Measured properties

## Cr (2s, for Cr)
Measured results
core-level binding energy: 695 eV

## La (5p, for La)
Measured results
core-level binding energy: 18 eV

## Zn (3d, doublet unresolved, for Zn)
Measured results
core-level binding energy: 10.08 eV

## La (4p1/2, for La)
Measured results
core-level binding energy: 209 eV